Values from experiment

compound & method & bond length [Å] \\
\hline
SrTl (Pm-3m, CsCl type, for Sr-Tl) & experiment & 3.48 \\
CuNdO2 (R-3m, delafossite, for Nd-O) & experiment & 2.37 \\
(NH4)4UF8 (C2/c, one of four inequivalent U-F distances, for U-F) & experiment & 2.28 \\
Fe1.32Mo6S8 (R-3, rhombohedral, shortest distance from M atom in site 1, for Fe-S) & experiment & 2.368 \\
TaF5 (NbF5 type, monoclinic, bridging F, for Ta-F) & experiment & 2.06 \\
LaFe4P12 (Im-3, for La-P) & experiment & 3.01 \\
Cr(NH3)3(O2)2 (Pnma, orthorhombic, shortest of three, Cr in 4-fold position, for Cr-N) & experiment & 2.08 \\
Cd2Bi2O4Br2 (for Cd-O) & experiment & 2.28 \\
(NH4)2Ce(NO3)6 (N-O(1), metal-coordinated oxygen of one nitrate, for N-O) & experiment & 1.28 \\
KAlSi3O8 (low microcline, mean over T2m tetrahedron, Pontiskalk, for Si-O) & experiment & 1.609 \\
SiO2 (Cc, α-tridymite, Si12 site, mean over SiO4 tetrahedron, for Si-O) & experiment & 1.596 \\
Na2B4O7 (7-coordinate Na site, for Na-O) & experiment & 2.59 \\